Values from experiment

formula & method & hole mass [m_e] \\
\hline
Ge (band curvature, heavy holes, 298 K) & experiment & 0.34 \\